Table 1. Forbidden gap of some solids
Material	Eg (eV)
Rh3Y7	0
YFe4P12	0